Values from experiment

Experiment gives Al6Si2O13 (mullite) an elastic constant C22 of 233 GPa.
Experiment gives MgSiO3 (enstatite, orthorhombic pyroxene, 298 K) an elastic constant C22 of 178 GPa.
Experiment gives Mg2SiO4 (wadsleyite (β), 298 K) an elastic constant C22 of 383 GPa.
Experiments find that SrSO4 (celestite, 298 K) has an elastic constant C22 of 106 GPa.
Experiments find that Mg1.826Fe0.162SiO4 (olivine) has an elastic constant C22 of 196 GPa.
Experiments find that SiO2 (coesite, 298 K) has an elastic constant C22 of 230 GPa.